## YBa2Cu3O7 (oxygen-deficient, 300 K)
Measured results
thermal conductivity: 3 W/(m K)

## Co0.96Ir0.04Sb3 (skutterudite, lattice part)
Measured results
thermal conductivity: 4.5 W/(m K)

## Sn (pure, 473 K)
Measured results
thermal conductivity: 58.6 W/(m K)

## C (Fd-3m, diamond, type Ia, about 2000 ppm N)
Measured results
thermal conductivity: 800 W/(m K)